Reported measurements

Task: give the experimental result for I (4p3/2, from valence band top, for I).
Answer: core-level binding energy 123 eV

Q: What core-level binding energy has been measured for PbZr0.52Ti0.48O3 (film, 2p1/2, sputtered film surface, nominal target composition, for Ti)?
A: 464.3 eV.

Task: give the experimental result for V (2s, for V).
Answer: core-level binding energy 626.8 eV

Task: give the experimental result for (NH4)3AlF6 (1s, for N).
Answer: core-level binding energy 399 eV